Experimental results

Q: What refractive index has been measured for Na2Al2Si3O10(H2O)2 (at 535 nm, natrolite, least principal value)?
A: 1.478.

Task: give the experimental result for Bi4(SiO4)3 (I-43d, at 589 nm, eulytine).
Answer: refractive index 2.05

Task: give the experimental result for Cs3Ag2Ba(CNS)7 (at 589 nm, tetragonal, along c).
Answer: refractive index 1.6788

Task: give the experimental result for Al2O3 (R-3c, at 599585 nm, α (sapphire), at 0.5 THz, in the basal plane).
Answer: refractive index 3.07